By experiment, one obtains for Sn (film, electrodeposited from fluoborate bath, 298 K) a resistivity of 11.4 μΩ cm. Measurements on Al (printed as conductivity, 273 K) yield a resistivity of 2.45 μΩ cm. Measurements on Na0.02Pb0.98 (473 K) yield a resistivity of 45.7 μΩ cm. By experiment, one obtains for Y0.88Ca0.12Ba2Cu3O6.785 (along c, 100 K) a resistivity of 3740 μΩ cm. By experiment, one obtains for Al (Fm-3m, fcc, 99.5% purity, annealed 24 h at 300 C, 293 K) a resistivity of 2.65 μΩ cm. By experiment, one obtains for Fe (673 K) a resistivity of 43.1 μΩ cm. Measurements on Ti (P63/mmc, α, hexagonal close-packed, in the basal plane, 298 K) yield a resistivity of 45.35 μΩ cm. Measurements on Pd0.925Cr0.075 (electrical conductivity, 873 K) yield a resistivity of 54.2 μΩ cm. Measurements on Ti (300 K) yield a resistivity of 44 μΩ cm. Measurements on ScB2 (approximate, read from a figure, 293 K) yield a resistivity of 55 μΩ cm. Measurements on Pt0.8Ir0.2 (20 wt% Ir alloy) yield a resistivity of 35 μΩ cm. Measurements on Zn57Mg34Er9 (quasicrystal, 298 K) yield a resistivity of 162.1 μΩ cm.